Reported measurements

According to lab measurements, Sn (Fd-3m, gray, relative to white Sn, 298 K) has a formation enthalpy of -2.1 kJ/mol.

According to lab measurements, Li3AlN2 (cubic, 298 K) has a formation enthalpy of -568 kJ/mol.

According to lab measurements, BaF2 (α, 298.15 K) has a formation enthalpy of -1210 kJ/mol.

According to lab measurements, MnSi (298 K) has a formation enthalpy of -61 kJ/mol.

According to lab measurements, KCl (Fm-3m, cubic) has a formation enthalpy of -437 kJ/mol.

According to lab measurements, Tc2O7 (298.15 K) has a formation enthalpy of -1130 kJ/mol.

According to lab measurements, CuCl (cubic) has a formation enthalpy of -136 kJ/mol.

In the laboratory, Ni(OH)3 (298 K) shows a formation enthalpy of -669 kJ/mol.